Laboratory data

FeS (pyrrhotite, in the basal plane, 298 K) was studied experimentally, and its linear thermal expansion coefficient equals 31.5 10⁻⁶/K.
As measured, Si (160 K) is found to have a linear thermal expansion coefficient of 0.65 10⁻⁶/K.
Be (polycrystal, mirror-grade, indicative value, 298 K) was studied experimentally, and its linear thermal expansion coefficient equals 11.3 10⁻⁶/K.
As measured, Th0.7Eu0.3O1.85 (293 to 1473 K) is found to have a linear thermal expansion coefficient of 8.81 10⁻⁶/K.
Cu (273 to 573 K) was studied experimentally, and its linear thermal expansion coefficient equals 17.17 10⁻⁶/K.
As measured, Mg2Sn (200 K) is found to have a linear thermal expansion coefficient of 14.9 10⁻⁶/K.
As measured, Zr (α, linear fit evaluated at 0 C, in the basal plane, 273 K) is found to have a linear thermal expansion coefficient of 5.599 10⁻⁶/K.
As measured, C (polycrystal, graphite) is found to have a linear thermal expansion coefficient of 3 10⁻⁶/K.
As measured, Si3N4 (hexagonal, in the basal plane, 373 to 473 K) is found to have a linear thermal expansion coefficient of 1.3 10⁻⁶/K.
As measured, C (Fd-3m, diamond, CVD diamond, 373 K) is found to have a linear thermal expansion coefficient of 1.21 10⁻⁶/K.
As measured, Am (averaged over crystal directions, 500 K) is found to have a linear thermal expansion coefficient of 9 10⁻⁶/K.
TiSi2 (Fddd, C54) was studied experimentally, and its linear thermal expansion coefficient equals 8.31 10⁻⁶/K.
As measured, Al (fcc, 293 to 373 K) is found to have a linear thermal expansion coefficient of 23.8 10⁻⁶/K.
As measured, Ni (polycrystal, commercial purity 99.55% Ni, annealed, 273 to 373 K) is found to have a linear thermal expansion coefficient of 13 10⁻⁶/K.
Yb2(WO4)3 (orthorhombic, along a, 473 to 1073 K) was studied experimentally, and its linear thermal expansion coefficient equals -10.2 10⁻⁶/K.
As measured, BeO (293 to 1673 K) is found to have a linear thermal expansion coefficient of 10.3 10⁻⁶/K.